Measured properties

compound, source, bulk modulus [GPa]
"Al2SiO5 (kyanite, K0' = 4)", experimental, 193